[experimental] FeSi (ε, relative to alpha-Fe at room temperature; component in mechanically alloyed powder, for Fe, 300 K): isomer shift = 0.28 mm/s
[experimental] Os (relative to Ir metal; 193Ir in Os host, for Ir): isomer shift = 0.539 mm/s
[experimental] LiFeCo3TeO8 (spinel, relative to 125Sb in Cu, for Te, 77 K): isomer shift = -0.97 mm/s
[experimental] Eu2BaZnO5 (powder, against alpha-Fe; dilute Fe dopant at Zn site, for Fe): isomer shift = 0.26 mm/s
[experimental] Fe81P6B13 (amorphous, average, relative to pure iron, for Fe, 298 K): isomer shift = 0.12 mm/s
[experimental] EuSO4 (relative to EuF3, for Eu, 300 K): isomer shift = -14 mm/s
[experimental] BaFe12O19 (hexaferrite, 2a site, relative to alpha-Fe, for Fe, 80 K): isomer shift = 0.28 mm/s
[experimental] Fe2(PO4)O (α, Fe(III) site, relative to α-iron, for Fe, 100 K): isomer shift = 0.528 mm/s
[experimental] FeBr2(H2O)4 (relative to alpha-Fe, for Fe, 298 K): isomer shift = 1.22 mm/s
[experimental] Fe3O4 (magnetite, relative to α-Fe, tetrahedral A site, magnetite in rust layer, for Fe): isomer shift = 0.27 mm/s
[experimental] BaFe12O19 (P63/mmc, polycrystal, M-type hexaferrite (magnetoplumbite), 12k site, alpha-Fe calibration, for Fe, 298 K): isomer shift = 0.36 mm/s
[experimental] Fe2O3 (R-3c, hematite, relative to 57Co:Rh; hematite component in archaeological furnace lump, for Fe, 298 K): isomer shift = 0.258 mm/s
[experimental] Cs2TeCl6 (relative to ZnTe, 125Sb(Cu) source, for Te, 78 to 80 K): isomer shift = 1.73 mm/s
[experimental] Fe3O4 (powder, inverse spinel (magnetite), A site, relative to α-Fe at 298 K, for Fe, 298 K): isomer shift = 0.32 mm/s
[experimental] Li0.5Mg0.08Cr1.25Fe1.197O4 (ceramic, spinel, against alpha-Fe, octahedral B site, for Fe, 77 K): isomer shift = 0.44 mm/s
[experimental] Fe3O4 (powder, magnetite, B site, mean of two sextets, against alpha-Fe at room temperature; magnetite crystallised in quenched slag, for Fe, 298 K): isomer shift = 0.68 mm/s
[experimental] TmFe4B (against alpha-Fe, 2d+2c sites, 0 B neighbours, for Fe, 300 K): isomer shift = -0.3 mm/s
[experimental] CsN3 (relative to BaAl4, corrected for zero-point motion, for Cs, 4.2 K): isomer shift = -0.26 mm/s
[experimental] AgAu(CN)4 (against Pt source, for Au, 4.2 K): isomer shift = 4.2 mm/s
[experimental] Fe0.875S (monoclinic pyrrhotite, relative to metallic iron; 304 kG site, 27% of Fe, for Fe, 298 K): isomer shift = 0.68 mm/s
[experimental] Cu0.635Zn0.333Sn0.032 (β1 (B2-type superstructure), against metallic tin; quenched from 810 C, for Sn): isomer shift = -0.77 mm/s
[experimental] KFe(Fe(CN)6) (soluble Prussian blue, high-spin Fe3+ site, against sodium nitroprusside, for Fe, 1.6 K): isomer shift = 0.81 mm/s
[experimental] I2Cl4Br2 (against ZnTe source; second iodine site (I'), for I): isomer shift = 2.82 mm/s
[experimental] Nb (relative to alpha-Fe; dilute 57Fe source atoms in this host, sign converted to absorber convention, for Fe, 298 K): isomer shift = -0.015 mm/s
[experimental] EuFeO3 (powder, vs EuF3, for Eu, 298 K): isomer shift = 0.733 mm/s
[experimental] EuCrO3 (against 151Sm (SmF3) source, for Eu, 77.4 K): isomer shift = 0.72 mm/s
[experimental] SnO (tetragonal, crystalline; relative to CaSnO3 at room temperature, for Sn, 77 K): isomer shift = 2.7 mm/s
[experimental] Fe2(SO4)3 (monoclinic, relative to α-iron foil, Fe(1) site, for Fe, 4.2 K): isomer shift = 0.55 mm/s
[experimental] KTaO3 (relative to Ta metal, 6.2 keV 181Ta resonance, for Ta): isomer shift = -8.2 mm/s
[experimental] Pd (dilute 197Au impurity in the host lattice, against metallic gold, for Au): isomer shift = 2.4 mm/s
[experimental] Cu0.52Zn0.48 (Pm-3m, β'-brass, CsCl structure, against 67Zn in fcc Cu source; total centre shift including second-order Doppler shift, for Zn, 4.2 K): isomer shift = -0.0061 mm/s
[experimental] SnO2 (relative to alpha-Sn, for Sn, 298 K): isomer shift = -2.1 mm/s